Reported measurements

## AgGaGe2Se6 (orthorhombic)
Measured results
unit cell: a = 12.5 Å

## Fe (powder, ball-milled 0.3 h, crystallite size about 101 nm)
Measured results
unit cell: a = 2.87 Å

## Al2Si2O5(OH)4 (kaolinite)
Measured results
unit cell: a = 5.15 Å, b = 8.93 Å, c = 7.38 Å

## ZnRb(PO3)3 (R3, rhombohedral)
Measured results
unit cell: a = 10.24 Å, c = 7.13 Å

## Ho2Fe11Al6 (Th2Zn17 type)
Measured results
unit cell: a = 8.71 Å, c = 12.62 Å

## Ni3Zr (P63/mmc, powder, Ni3Sn type)
Measured results
unit cell: a = 5.33 Å, c = 4.32 Å

## Mn2La8(SiO4)6O2 (P63/m, apatite)
Measured results
unit cell: a = 9.63 Å, c = 7.08 Å

## Ce3I(SiS4)2 (monoclinic)
Measured results
unit cell: a = 15.96 Å

## SnO2 (P42/mnm, cassiterite)
Measured results
unit cell: a = 4.72 Å, c = 3.16 Å

## Cs3Cu2Cl7(H2O)2 (triclinic cell)
Measured results
unit cell: a = 11.81 Å, b = 9.05 Å, c = 8.91 Å

## SmBaSrCu3O6.9 (tetragonal, oxygen content approximate)
Measured results
unit cell: a = 3.86 Å

## PbO (massicot (orthorhombic))
Measured results
unit cell: a = 5.49 Å, b = 5.89 Å, c = 4.75 Å

## Na2ZrO3 (hexagonal)
Measured results
unit cell: a = 18.62 Å, c = 10.96 Å

## Fe2AlB2 (Mn2AlB2 type)
Measured results
unit cell: a = 2.92 Å, b = 11.05 Å, c = 2.88 Å

## Al2Si4N6O2 (β)
Measured results
unit cell: c = 2.96 Å

## Rh0.653Ru0.347 (α, annealed at 950 °C, coexisting with ε phase)
Measured results
unit cell: a = 3.81 Å